[experimental] MgAl2O4 (Fd-3m, spinel, adiabatic): pressure derivative of the bulk modulus = 5.66
[experimental] CaMgSi2O6 (C2/c, diopside, adiabatic, 298 K): pressure derivative of the bulk modulus = 4.9
[experimental] NaBr (Fm-3m, NaCl structure, adiabatic, dB_S/dP, 298 K): pressure derivative of the bulk modulus = 5.29
[experimental] Mg2SiO4 (Pnma, olivine, isothermal, to 14.9 GPa, 300 K): pressure derivative of the bulk modulus = 4.3
[experimental] CuBr (isothermal): pressure derivative of the bulk modulus = 2.9
[experimental] ZnCl2 (low-pressure phase): pressure derivative of the bulk modulus = 8
[experimental] CsCl (Pm-3m, CsCl structure, from equation-of-state fit): pressure derivative of the bulk modulus = 5.58
[experimental] Co2SiO4 (Fd-3m, γ (spinel), fitted together with K0, 298 K): pressure derivative of the bulk modulus = 3.1
[experimental] NaI (isothermal): pressure derivative of the bulk modulus = 4.2
[experimental] RbI (Pm-3m, B2, high-pressure phase, equation-of-state fit extrapolated to zero pressure): pressure derivative of the bulk modulus = 4.6
[experimental] Au (296.5 K): pressure derivative of the bulk modulus = 6.15
[experimental] Li (298 K): pressure derivative of the bulk modulus = 3.33
[experimental] SrF2: pressure derivative of the bulk modulus = 5.2
[experimental] Mg2SiO4 (olivine, adiabatic, 298 K): pressure derivative of the bulk modulus = 4.2
[experimental] LiI (Fm-3m, NaCl structure, isothermal, dB_T/dP, 298 K): pressure derivative of the bulk modulus = 6.15
[experimental] Pt (Vinet fit, 300 K): pressure derivative of the bulk modulus = 5.08
[experimental] SiO2 (amorphous, isothermal derivative of adiabatic modulus, 298 K): pressure derivative of the bulk modulus = -6.15
[experimental] MgO (isothermal, Murnaghan fit to 94.1 GPa): pressure derivative of the bulk modulus = 4.7
[experimental] Fe (bcc): pressure derivative of the bulk modulus = 5
[experimental] Sn (tetragonal, from Murnaghan fit to compression data): pressure derivative of the bulk modulus = 3.65
[experimental] MgO (Birch-Murnaghan fit, 300 K): pressure derivative of the bulk modulus = 4.03
[experimental] BN (R3m, rhombohedral): pressure derivative of the bulk modulus = 5.25
[experimental] Fe (P63/mmc, hcp, high-pressure phase, extrapolated to zero pressure): pressure derivative of the bulk modulus = 5.33
[experimental] AlSb (6-coordinate, high-pressure phase): pressure derivative of the bulk modulus = 3.3